## ZnS (F-43m, zincblende, natural, 0.16 wt% Fe)
Measured results
density: 4.098 g/cm³

## FeAsS (arsenopyrite, specific gravity of mineral)
Measured results
density: 6.07 g/cm³

## TeO2 (rhombic (tellurite), 273 K)
Measured results
density: 5.91 g/cm³

## Ba(Dy0.67W0.33)O3 (perovskite, from unit-cell volume)
Measured results
density: 7.991 g/cm³

## CaZn2(PO4)2(H2O)2 (scholzite)
Measured results
density: 3.11 g/cm³

## CaCO3 (calcite)
Measured results
density: 2.7 g/cm³

## Ca5(PO4)3Cl (chlorapatite, calculated from lattice constants)
Measured results
density: 3.174 g/cm³

## NdBr3 (Cmcm, PuBr3 type)
Measured results
density: 5.35 g/cm³

## BaAl2Si3O10(H2O)4 (edingtonite, specific gravity)
Measured results
density: 2.694 g/cm³

## Fe2O3 (listed as specific gravity)
Measured results
density: 5.2 g/cm³

## Pb5(AsO4)3Cl (clinomimetesite, specific gravity)
Measured results
density: 7.1 g/cm³

## Na2HAsO4(H2O)12
Measured results
density: 1.667 g/cm³